- BN (hexagonal (h-BN)): density (lab-measured) 2.2 g/cm³
- PbBi2S4 (galenobismutite): density (lab-measured) 6.9 g/cm³
- Al (873 K): density (lab-measured) 2.5 g/cm³
- TaP: density (lab-measured) 11 g/cm³